{"formula": "B4C (ceramic, rhombohedral, hot pressed)", "source": "experimental", "Young's modulus [GPa]": 436}
{"formula": "Cd", "source": "experimental", "Young's modulus [GPa]": 63}
{"formula": "Be (polycrystal, grade O-30H, contains minor BeO)", "source": "experimental", "Young's modulus [GPa]": 303}
{"formula": "Dy (P63/mmc, hcp)", "source": "experimental", "Young's modulus [GPa]": 64.4}